Task: give the experimental result for Na (adiabatic modulus, isothermal pressure derivative, 298 K).
Answer: pressure derivative of the bulk modulus 3.6

Task: give the experimental result for CuFeO2 (powder, delafossite, 3rd-order Birch-Murnaghan fit to 10 GPa).
Answer: pressure derivative of the bulk modulus 2.6

Q: What pressure derivative of the bulk modulus has been measured for YH3 (hcp)?
A: 5.

Task: give the experimental result for MgO (adiabatic modulus).
Answer: pressure derivative of the bulk modulus 4.27

Task: give the experimental result for C (diamond).
Answer: pressure derivative of the bulk modulus 3.5

Q: What pressure derivative of the bulk modulus has been measured for Th (Birch equation fit, 298 K)?
A: 3.

Task: give the experimental result for LiF (isothermal pressure derivative of adiabatic modulus, 298 K).
Answer: pressure derivative of the bulk modulus 5.12

Task: give the experimental result for BaSe.
Answer: pressure derivative of the bulk modulus 6.6

Task: give the experimental result for KI (Fm-3m, rock salt, isothermal, 295 K).
Answer: pressure derivative of the bulk modulus 5.5

Q: What pressure derivative of the bulk modulus has been measured for NiFe2O4?
A: 4.4.

Q: What pressure derivative of the bulk modulus has been measured for FeSiO3 (C2/c, clinoferrosilite, C2/c, isothermal, third-order Birch-Murnaghan fit, high-pressure phase extrapolated to zero pressure)?
A: 6.3.

Task: give the experimental result for BaO (adiabatic).
Answer: pressure derivative of the bulk modulus 5.52

Q: What pressure derivative of the bulk modulus has been measured for PbO2?
A: 3.8.

Task: give the experimental result for Cu2O (powder, cuprite).
Answer: pressure derivative of the bulk modulus 5.7

Task: give the experimental result for MoSe2.
Answer: pressure derivative of the bulk modulus 11.6

Task: give the experimental result for YSe.
Answer: pressure derivative of the bulk modulus 4

Task: give the experimental result for SiO2 (amorphous, fused silica, 298 K).
Answer: pressure derivative of the bulk modulus -6.3

Task: give the experimental result for Mg2SiO4 (Pnma, forsterite, adiabatic modulus, 298 K).
Answer: pressure derivative of the bulk modulus 4.44

Task: give the experimental result for SnSe.
Answer: pressure derivative of the bulk modulus 6.3

Q: What pressure derivative of the bulk modulus has been measured for Mn3Al2Si3O12 (Ia-3d, powder, spessartine, bulk modulus fixed at 174.2 GPa)?
A: 7.

Q: What pressure derivative of the bulk modulus has been measured for NaCl (isothermal, from compression data analysis, 300 K)?
A: 5.5.

Q: What pressure derivative of the bulk modulus has been measured for MgSiO3 (R-3, ilmenite, 300 K)?
A: 5.6.

Q: What pressure derivative of the bulk modulus has been measured for CsI?
A: 4.5.

Q: What pressure derivative of the bulk modulus has been measured for Mg2SiO4 (Pnma, forsterite)?
A: 4.9.